(Fe0.3Cr0.7)2O3 (Fe3+, relative to Fe foil, for Fe) | lab-measured | isomer shift 0.43 mm/s
AuCl3 (relative to Au/Pt source at 4.2 K, for Au, 4.2 K) | lab-measured | isomer shift 0.83 mm/s
CsI (129I, relative to CuI, for I) | lab-measured | isomer shift 0.03 mm/s
Pt0.03Co0.97 (relative to 195Au/Pt source, for Pt) | lab-measured | isomer shift -2 mm/s
Fe2O3 (film, hematite, against alpha-Fe, sample A2, for Fe, 298 K) | lab-measured | isomer shift 0.37 mm/s
Sn (alpha, relative to BaSnO3 source, for Sn) | lab-measured | isomer shift 2 mm/s
Ni21Sb2B6 (tau boride, relative to Ni21Sn2B6 (Sb121) source, for Sb, 80 K) | lab-measured | isomer shift -0.03 mm/s
FeN0.102 (Fm-3m, austenite, vs alpha-Fe at room temperature; Fe with one nearest N, none in second shell (ordered-model fit), for Fe) | lab-measured | isomer shift 0.2 mm/s
Ca2.4Th0.6Zr2Fe2.93O12 (I41/acd, tetragonal garnet, relative to alpha-Fe, tetrahedral T2 site, for Fe) | lab-measured | isomer shift 0.24 mm/s
FeSO4(H2O)7 (against stainless steel source at room temperature, for Fe, 77 K) | lab-measured | isomer shift 1.5 mm/s
Fe2O3 (R-3c, powder, hematite, relative to alpha-Fe, natural sample, for Fe, 298 K) | lab-measured | isomer shift 0.36 mm/s
FeCl2(H2O)4 (against stainless steel source at room temperature, for Fe, 298 K) | lab-measured | isomer shift 1.4 mm/s
ICl (129I, relative to ZnTe source, for I, 80 K) | lab-measured | isomer shift 1.7 mm/s
Fe2O3 (R-3c, powder, hematite, relative to alpha-Fe; hematite in coal coke, sample M03, for Fe, 298 K) | lab-measured | isomer shift 0.37 mm/s
Fe2TiO5 (powder, pseudobrookite, orthorhombic, against iron metal, 4c site, prepared at 800 °C for 120 h, for Fe, 298 K) | lab-measured | isomer shift 0.39 mm/s
Fe(BF4)2(H2O)6 (relative to iron metal, for Fe, 100 K) | lab-measured | isomer shift 1.2 mm/s